composition, source, melting point [°C]
"Lu3Al5O12 (Ia-3d, garnet)", experimental, 2010
"RuAl (Pm-3m, CsCl type (B2))", experimental, 2050
"CdSiAs2 (I-42d, chalcopyrite)", experimental, 850
BaGe2, experimental, 1050